Values from experiment

When GaAs (for Ag, 700 to 1250 K) is measured, the activation energy of diffusion is 1.5 eV.